Values from experiment

Researchers measured ZnCl2(H2O)3 (congruent) and found that its melting point is 10 °C.
When Ca2PO4Cl (chlorspodiosite, incongruent) is measured, the melting point is 1040 °C.
When InF3 is measured, the melting point is 1172 °C.
Researchers measured WO2 and found that its melting point is 1570 °C.